Measured properties

When ThB66 (Fm-3c, YB66 type) is measured, the unit cell is a = 23.53 Å. When NaAlO2 (β) is measured, the unit cell is a = 5.376 Å, b = 5.216 Å, c = 7.075 Å. Researchers measured DyBa2Cu3O7 (ceramic, layered perovskite) and found that its unit cell is a = 3.89 Å, b = 3.818 Å, c = 11.632 Å. When TlFe2S3 (picotpaulite) is measured, the unit cell is a = 9.083 Å, b = 10.753 Å, c = 5.411 Å.